Reported measurements

Experiment gives Ge (acceptor, 2-/3-, substitutional, ionization enthalpy corrected for capture activation, for Ag) a defect level below the conduction band of 0.11 eV.
Experiment gives Si (double donor, neutral S0 to S+, substitutional, for S) a defect level below the conduction band of 0.31 eV.
Experiments find that Si (electron trap, for dislocation) has a defect level below the conduction band of 0.38 eV.
Experiment gives GaAs (donor, low concentration, for Te) a defect level below the conduction band of 0.006 eV.
Experiments find that SiC (P63mc, 1.5e+18 carriers per cm³, 6H, donor, compensated n-type, for N) has a defect level below the conduction band of 0.07 eV.
Experiments find that Si (donor, substitutional, ionisation of S+, for S) has a defect level below the conduction band of 0.6 eV.
Experiment gives Si (donor, approximate, for P) a defect level below the conduction band of 0.04 eV.
Experiments find that Ge (Sb co-doped, Sb between one and two times Au concentration, for Au) has a defect level below the conduction band of 0.2 eV.
Experiments find that Si (acceptor, donor P, As or Sb, for vacancy-donor pair (E-center)) has a defect level below the conduction band of 0.43 eV.
Experiment gives GaAs (electron trap in MESFET near active/buffer layer interface, for EL2 defect) a defect level below the conduction band of 0.84 eV.
Experiment gives Si (n-type epitaxial, ion-implanted, for P-vacancy complex) a defect level below the conduction band of 0.46 eV.
Experiments find that GaP (isoelectronic trap, for Mg-O pair) has a defect level below the conduction band of 0.15 eV.
Experiments find that Si (C line, plastically deformed n-type, for dislocation) has a defect level below the conduction band of 0.4 eV.
Experiment gives Si (diamond, acceptor, electron-irradiated n-type, for phosphorus-vacancy complex) a defect level below the conduction band of 0.43 eV.
Experiment gives ZnO (donor, for excess Zn) a defect level below the conduction band of 0.05 eV.
Experiment gives Si (acceptor, atomic configuration uncertain, for Au) a defect level below the conduction band of 0.54 eV.